Experiments find that Ag1.33Pb1.33Sb1.33Te4 (tetragonal) has a unit cell of a = 4.396 Å, c = 6.217 Å.
Experiment gives H2(UO2)2(AsO4)2(H2O)8 (P4/nmm, trögerite) a unit cell of a = 7.16 Å, c = 8.8 Å.
Experiments find that FeN0.056 (tetragonal) has a unit cell of a = 2.859 Å, c = 3.016 Å.
Experiment gives GeSb2Te4 (Fm-3m, powder, metastable cubic, NaCl type, 298 K) a unit cell of a = 6.043 Å.
Experiments find that TiN1.1 (Fm-3m, rock-salt (NaCl type), 52.38 at.% N, 298 K) has a unit cell of a = 4.233 Å.
Experiments find that FeOOH (I4/m, akaganéite (β), hollandite type, mineral contains some Cl and H2O) has a unit cell of a = 10.48 Å, c = 3.028 Å.
Experiment gives LiNi0.5Mn0.5O2 (Fm-3m, disordered NaCl type) a unit cell of a = 4.137 Å.
Experiment gives Tb9.33(SiO4)6O2 (P63/m, powder, apatite) a unit cell of a = 9.401 Å, c = 6.825 Å.